Measured properties

formula	diffusion coefficient (experimental) [cm²/s]
CoO (self-diffusion, at 435.7 hPa O2, for Co, 1273 K)	2.3e-09
Cu0.971In0.029 (intrinsic diffusion coefficient, for In, 1043 K)	7.4e-10
Fe (Fm-3m, γ, dilute solid solution, for Mn, 1373 K)	2e-11
Al (for Mn, 698 K)	2.3e-14
Si (amorphous, film, ion-implanted amorphous layer, high In concentration (peak 1.5 at.%), 40 h anneal, approximate, for In, 683 K)	2e-16
Cu0.345Zn0.655 (I-43m, γ, D8_2 cubic, 65.3-65.7 at% Zn, from interdiffusion and marker movement, for Zn, 748 K)	1.5e-07
Cu0.9701Zn0.0299 (polycrystal, for Cu, 1220 K)	8.33e-10
Bi2V0.9Cu0.1O5.35 (ceramic, tracer diffusion, dry oxygen, no applied current, for O, 981 K)	8e-07